By experiment, one obtains for TiO2 (film, at 550 nm, reactively evaporated from fresh TiO, W boat, substrate 400 C, <0.2 wt% WO3) a refractive index of 2.54. By experiment, one obtains for AlN (film, sputtered film, middle of transparent range) a refractive index of 1.94. Measurements on Ca2(HSiO4)(OH) (at 589 nm, α-dicalcium silicate hydrate, orthorhombic, middle principal value) yield a refractive index of 1.62. By experiment, one obtains for KBr (at 589 nm, cubic, 298 K) a refractive index of 1.559. By experiment, one obtains for Fe2TiO5 (at 671 nm, middle principal value) a refractive index of 2.39. Measurements on TiO2 (P42/mnm, rutile, average) yield a refractive index of 2.71. Measurements on CaCO3 (R-3c, at 589 nm, calcite, along c, 293 K) yield a refractive index of 1.4864. By experiment, one obtains for Cu2O (at 589 nm) a refractive index of 2.787. Measurements on Na3CeSi6O15(H2O)6 (at 589 nm, sazhinite, least principal value) yield a refractive index of 1.525. Measurements on InSb (at 10000 nm, 300 K) yield a refractive index of 3.953. By experiment, one obtains for Ca5(PO4)3F (at 447 nm, fluorapatite, natural crystal, in the basal plane) a refractive index of 1.6497. Measurements on HgGa2S4 (at 514.5 nm, along c, 298 K) yield a refractive index of 2.71. By experiment, one obtains for GaAs (infrared, high-frequency limit, 300 K) a refractive index of 3.299. By experiment, one obtains for Ce2(SO4)3(H2O)4 (P21/c, at 589 nm, monoclinic, greatest principal value) a refractive index of 1.628. Measurements on ZnSe (F-43m, zinc blende) yield a refractive index of 2.5. Measurements on ZnS (F-43m, at 529 nm, zincblende) yield a refractive index of 2.4. Measurements on GaAs (amorphous, film, at 12398 nm, sputtered, fully annealed) yield a refractive index of 3.6. Measurements on GaAs (F-43m, at 1210 nm, zincblende) yield a refractive index of 3.43. Measurements on RbH2PO4 (at 1000 nm, along c) yield a refractive index of 1.4704. By experiment, one obtains for Al2O3 (at 103.2 nm) a refractive index of 1.38. By experiment, one obtains for KAl3Si3O10(OH)2 (at 589 nm, muscovite, middle principal value, 298 K) a refractive index of 1.59. By experiment, one obtains for InP (at wavelength near the band-gap wavelength, 298 K) a refractive index of 3.5. By experiment, one obtains for Al(OH)3 (at 589 nm, bayerite, approximate value, middle principal value) a refractive index of 1.583. Measurements on Y3Al5O12 (at 1064 nm, doped with 0.6 at.% Nd) yield a refractive index of 1.823.